{"formula": "Pb6Sn2FeSb2S14 (at 486 nm, potosiite, R2, maximum of bireflectance)", "source": "experimental", "reflectance [%]": 37}
{"formula": "Al6Si2O13 (at 589 nm, mullite)", "source": "experimental", "reflectance [%]": 6}
{"formula": "InSb (F-43m, at 677 nm, zincblende)", "source": "experimental", "reflectance [%]": 49}
{"formula": "PdCuBiS3 (Pnma, at 589 nm, malyshevite, R1 polarisation)", "source": "experimental", "reflectance [%]": 37}
{"formula": "Ni (at 589.3 nm)", "source": "experimental", "reflectance [%]": 66}
{"formula": "Ag5Te3 (P6/mmm, at 640 nm, stützite, R1, polished section)", "source": "experimental", "reflectance [%]": 41}
{"formula": "Rh (film, at 600 nm, fresh vacuum-evaporated surface)", "source": "experimental", "reflectance [%]": 79}
{"formula": "Pt (at 650 nm, polished surface)", "source": "experimental", "reflectance [%]": 67}
{"formula": "MnOOH (at 580 nm, manganite (γ), least principal value)", "source": "experimental", "reflectance [%]": 15}
{"formula": "Cr (at 10000 nm, polished surface)", "source": "experimental", "reflectance [%]": 93}
{"formula": "Al (film, at 400 nm, evaporated in ultrahigh vacuum, unoxidized, 298 K)", "source": "experimental", "reflectance [%]": 92}
{"formula": "Ni (at 10600 nm, listed for 9-11 um band)", "source": "experimental", "reflectance [%]": 96}
{"formula": "Cu12Sb4S13 (at 546 nm, tetrahedrite, natural mineral, in air)", "source": "experimental", "reflectance [%]": 30}
{"formula": "Cu3AsS4 (I-42m, at 580 nm, tetragonal, R2 of anisotropic section)", "source": "experimental", "reflectance [%]": 29}
{"formula": "Au (film, at 8000 nm, evaporated film)", "source": "experimental", "reflectance [%]": 98}
{"formula": "In (I4/mmm, at 5000 nm, body-centered tetragonal)", "source": "experimental", "reflectance [%]": 97}
{"formula": "FeS2 (Pnnm, polycrystal, at 1000 nm, marcasite, mean over grains, unpolarised, in air)", "source": "experimental", "reflectance [%]": 45}
{"formula": "C (Fd-3m, at 500 nm, diamond)", "source": "experimental", "reflectance [%]": 17}
{"formula": "IrSbS (at 442 nm, tolovkite)", "source": "experimental", "reflectance [%]": 37}
{"formula": "Ti (at 650 nm)", "source": "experimental", "reflectance [%]": 59}
{"formula": "NiSbS (at 470 nm, ullmannite)", "source": "experimental", "reflectance [%]": 47}
{"formula": "Cu2S (at 546 nm, chalcocite, orthorhombic, along b)", "source": "experimental", "reflectance [%]": 34}
{"formula": "Cu (film, at 600 nm, electrolytically deposited)", "source": "experimental", "reflectance [%]": 84}
{"formula": "AgAsS2 (C2/c, at 640 nm, smithite, R2, higher polarised reflectance)", "source": "experimental", "reflectance [%]": 33}